Measured properties

compound & method & static permittivity \\
\hline
PbTiO3 (film, perovskite, c-axis oriented sputtered film, along c) & experiment & 97 \\
CaO (298 K) & experiment & 12.2 \\
Ba3MgTa1.8W0.1Ti0.1O9 (ceramic, at microwave frequency) & experiment & 22 \\
ZnTe (300 K) & experiment & 10.1 \\
SiO (film, thin-film capacitor dielectric) & experiment & 6 \\
BP (zincblende, 300 K) & experiment & 11 \\
KI (table mostly at 300 K) & experiment & 5.1 \\
CaSm0.5Nb0.5O3 (ceramic, microwave frequency) & experiment & 25 \\
Na0.52K0.4375Li0.0425Nb0.9175Sb0.04Ta0.0425O3 (ceramic, perovskite, at 10 kHz) & experiment & 1644 \\
MgTiO3 (ceramic, at microwave frequency, slow cooled) & experiment & 16.5 \\
SiO2 (quartz, static, in the basal plane) & experiment & 4.69 \\
CoNb2O6 (component 22, at 5-500 kHz, 298 K) & experiment & 21.4 \\
SiO2 (amorphous, fused silica, at 1 MHz, 302 K) & experiment & 3.85 \\
Sr2YNbO6 (ceramic, microwave frequency) & experiment & 32 \\
KNbO3 (orthorhombic, eps33, clamped, along c, 298 K) & experiment & 24 \\
LiTaO3 (trigonal, small-signal, approximate, along c, 298 K) & experiment & 40 \\